Reported measurements

composition	refractive index (experimental)
(CaO)3(Fe2O3)(CaCO3)(H2O)12 (at 589 nm, along c)	1.573